Laboratory data

- NdN: Curie temperature (experimental) 32 K
- Dy2Co7B3: Curie temperature (experimental) 350 K
- Fe1.9Ga1.1O4 (spinel): Curie temperature (experimental) 470 K
- Y3Fe5O12: Curie temperature (experimental) 548 K